Laboratory data

composition & method & density [g/cm³] \\
\hline
Sc2O3 & experiment & 3.9 \\
CaF2 (fluorite, average for natural mineral samples) & experiment & 3.14 \\
FeSO4(H2O)7 (monoclinic, 298 K) & experiment & 1.895 \\
BaMg(CO3)2 (R32, norsethite, 298 K) & experiment & 3.838 \\
MnSO4(H2O)2 (C2/c) & experiment & 2.526 \\
HgSe (tiemannite) & experiment & 8.3 \\
Rb6HgS4 (hexagonal) & experiment & 3.8 \\
SiC (3C) & experiment & 3.17 \\
Fe(OH)SO4(H2O)5 (R-3, fibroferrite) & experiment & 1.95 \\
TiC (NaCl type) & experiment & 4.93 \\
LiAlO2 (γ) & experiment & 2.55 \\
Al2(SO4)3(H2O)16 (alunogen, synthetic) & experiment & 1.78 \\
SiO2 (amorphous, vitreous silica, 298 K) & experiment & 2.205 \\
HCl (cubic, 107 K) & experiment & 1.469 \\
Cs2O2 (Immm, powder) & experiment & 4.74 \\
HfSe2 & experiment & 7.46 \\
Mg2SiO4 (forsterite, fully dense reference density) & experiment & 3.223 \\
Be2C & experiment & 2.4 \\
Th(SO4)2 & experiment & 4.2 \\
SiO2 (α-quartz) & experiment & 2.7 \\
NiSbS (P213, ullmannite) & experiment & 6.7 \\
CsBr (Eu-doped phosphor) & experiment & 4.45 \\
Mg (P63/mmc, hcp, 293 K) & experiment & 1.745 \\
VC (NaCl type, theoretical (from lattice)) & experiment & 5.81 \\
Cs0.65Pb3.65Bi11.35Se21 (monoclinic, calculated from X-ray cell) & experiment & 7.394 \\
Ag5SbS4 (stephanite, natural mineral, specific gravity) & experiment & 6.275 \\
Na2BaTi2(Si2O7)2 (Ima2, batisite) & experiment & 3.432 \\
Al2O3 (ceramic, cold pressed, 99.9% grade) & experiment & 3.96 \\
SrWO4 (I41/a, scheelite) & experiment & 6.354 \\
Nd2O3 (Ia-3, C, phase obtained by shock compression) & experiment & 6.29 \\
SiO2 (amorphous, fused silica, 99.99% pure, 296 K) & experiment & 2.2 \\
CoGe1.5Se1.5 (rhombohedral) & experiment & 6.643 \\